Experimental results

According to lab measurements, (Ga2Se3)5(Pr2Se3) (solid solution 5Ga2Se3-Me2Se3) has a band gap of 2.6 eV. In the laboratory, Hg0.79Cd0.21Te (77 K) shows a band gap of 0.1 eV. According to lab measurements, Sr2Nb2O7 has a band gap of 3.9 eV. In the laboratory, WSe2 shows a band gap of 1.2 eV. According to lab measurements, Rb4Ag4Sn2(P2Se6)3 (monoclinic) has a band gap of 2.15 eV. In the laboratory, NaBr (direct) shows a band gap of 7.1 eV. In the laboratory, Cd3In2Te6 shows a band gap of 1.3 eV. In the laboratory, CuAlS2 (I-42d, chalcopyrite, direct) shows a band gap of 3.49 eV. According to lab measurements, GaAs (semi-insulating) has a band gap of 1.43 eV. In the laboratory, BN (P63/mmc, hexagonal h-BN, inelastic electron scattering) shows a band gap of 5.9 eV. In the laboratory, AlSb (indirect, X minimum, 298 K) shows a band gap of 1.61 eV. In the laboratory, Ca2Sb2O7 shows a band gap of 4.02 eV. In the laboratory, Ga6Sb5Te (thermal gap extrapolated to 0 K, conductivity, 0 K) shows a band gap of 0.8 eV. In the laboratory, ZnO (P63mc, film, wurtzite) shows a band gap of 3.25 eV. According to lab measurements, Bi2Te3 (trigonal) has a band gap of 0.13 eV. In the laboratory, Ag5SbS4 (stephanite) shows a band gap of 1.6 eV. According to lab measurements, AgInS2 (I-42d, chalcopyrite, 300 K) has a band gap of 1.87 eV. In the laboratory, GeSe (orthorhombic, approximate value) shows a band gap of 1.2 eV. In the laboratory, Hg0.67Cd0.33Te (direct, optical absorption, 300 K) shows a band gap of 0.35 eV. According to lab measurements, BN (F-43m, zincblende, described as direct) has a band gap of 6.4 eV. According to lab measurements, LiInS2 has a band gap of 3.54 eV. According to lab measurements, SiC (P63mc, 4H, electronic band gap) has a band gap of 3.29 eV. According to lab measurements, Si (approximate, temperature not clearly stated) has a band gap of 1.17 eV. In the laboratory, Hg0.39Cd0.61Te (approximate, 298 K) shows a band gap of 0.75 eV.